Laboratory data

As measured, Be (heat of atomization at 298 K, 298 K) is found to have a cohesive energy of 78 kcal/mol.

SrF2 was studied experimentally, and its cohesive energy equals 367 kcal/mol.

Ta (enthalpy of atomization at 298 K, 298 K) was studied experimentally, and its cohesive energy equals 187 kcal/mol.

Ru (300 K) was studied experimentally, and its cohesive energy equals 154 kcal/mol.

As measured, Mo (heat of atomization at 25 C, 298 K) is found to have a cohesive energy of 158 kcal/mol.

As measured, Fe (Im-3m, bcc, heat of sublimation) is found to have a cohesive energy of 100 kcal/mol.

Si (cubic, heat of sublimation) was studied experimentally, and its cohesive energy equals 108 kcal/mol.

La (sublimation enthalpy at 0 K, 0 K) was studied experimentally, and its cohesive energy equals 103 kcal/mol.

As measured, K (enthalpy of formation of gaseous atoms at 298 K, 298 K) is found to have a cohesive energy of 22 kcal/mol.

As measured, Cr (heat of sublimation to atoms at 25 C, 298 K) is found to have a cohesive energy of 95 kcal/mol.

As measured, Dy (heat of sublimation) is found to have a cohesive energy of 71 kcal/mol.

As measured, Na (heat of atomization, 300 K) is found to have a cohesive energy of 26 kcal/mol.

Ca (sublimation enthalpy at 298 K, 298 K) was studied experimentally, and its cohesive energy equals 42 kcal/mol.

As measured, Pb (heat of formation of monatomic gas) is found to have a cohesive energy of 47 kcal/mol.

RbCl was studied experimentally, and its cohesive energy equals 152 kcal/mol.

U (sublimation enthalpy at 298 K, 298 K) was studied experimentally, and its cohesive energy equals 117 kcal/mol.

As measured, Si (Fd-3m, diamond structure, enthalpy of atomization) is found to have a cohesive energy of 107 kcal/mol.

KI was studied experimentally, and its cohesive energy equals 122 kcal/mol.

As measured, Mo (atomization enthalpy at 298 K, 298 K) is found to have a cohesive energy of 158 kcal/mol.

Yb (enthalpy of atomization at 300 K, 300 K) was studied experimentally, and its cohesive energy equals 40 kcal/mol.

As measured, MnF2 (total bonding energy per mole of formula units) is found to have a cohesive energy of 294 kcal/mol.

As measured, W (sublimation energy to atomic vapour) is found to have a cohesive energy of 202 kcal/mol.

Ge (Fd-3m, diamond, heat of sublimation) was studied experimentally, and its cohesive energy equals 84 kcal/mol.

Ce (heat of formation of gaseous atoms) was studied experimentally, and its cohesive energy equals 97 kcal/mol.

As measured, P (298 K) is found to have a cohesive energy of 75 kcal/mol.

As measured, Dy (heat of formation of gaseous atoms) is found to have a cohesive energy of 71 kcal/mol.

As measured, Ag (heat of sublimation at the melting point) is found to have a cohesive energy of 65 kcal/mol.

As measured, V is found to have a cohesive energy of 123 kcal/mol.

Pr (enthalpy of atomization at 300 K, 300 K) was studied experimentally, and its cohesive energy equals 86 kcal/mol.

As measured, Tl (heat of sublimation to free atoms, 298 K) is found to have a cohesive energy of 43 kcal/mol.

As measured, Bi (enthalpy of atomization at 298.15 K, 298 K) is found to have a cohesive energy of 50 kcal/mol.

As measured, Bi (heat of atomization at 300 K or melting point, whichever lower) is found to have a cohesive energy of 50 kcal/mol.